Values from experiment

composition, source, density [g/cm³]
"Hg4GeS6 (low-temperature monoclinic, calculated from lattice parameters)", experimental, 6.92
"AgI (α, 419 K)", experimental, 6.07
CsCu2I3, experimental, 5.01
"Mo2C (β, theoretical density)", experimental, 9.2
"Sb (R-3m, α, rhombohedral, 298 K)", experimental, 6.697
In1.9As0.1Se3 (hexagonal), experimental, 5.9
"Al2O3 (corundum, natural, impure)", experimental, 3.95
"CaTiSiO5 (titanite, natural gem, Brazil)", experimental, 3.53
S (α-S8), experimental, 2.069
VH2, experimental, 4.51
"OsAsTe (P21/c, arsenopyrite type, 298 K)", experimental, 10.99
"Cu0.6Cd0.7In6Se10 (hexagonal, calculated from X-ray cell)", experimental, 5.655
"MnSiO3 (P-1, rhodonite)", experimental, 3.72
"NbN0.75 (γ, distorted tetragonal)", experimental, 8.32
Mn(ReO4)2(H2O)2, experimental, 4.32
AgCl (300 K), experimental, 5.585
"Si3N4 (ceramic, gas-pressure sintered)", experimental, 3.2
"TiP0.95 (powder, hexagonal)", experimental, 4.08
"Lu2Si2O7 (monoclinic, Ce-doped scintillator host)", experimental, 6.2
SbI3 (299 K), experimental, 4.85
"SiO2 (amorphous, quartz glass, approximate)", experimental, 2.2
"Ni(H2O)2B2P2O8(OH)2(H2O) (monoclinic, calculated from X-ray cell)", experimental, 2.572
CuSCN (described as amorphous powder), experimental, 2.85
NaBF4 (ferruccite), experimental, 2.5
Hf (298 K), experimental, 13.4
Ca3Al2O6, experimental, 3.02
"Hg6Sb4InBr7 (cubic, X-ray density)", experimental, 7.395
"Se (amorphous, vitreous, 295 K)", experimental, 4.3
NH4VO3 (relative density (water = 1)), experimental, 2.326
SmI3 (R-3), experimental, 5.1
"KAlSi3O8 (monoclinic, synthetic high-temperature alkali feldspar series)", experimental, 2.558
MgTiO3, experimental, 3.85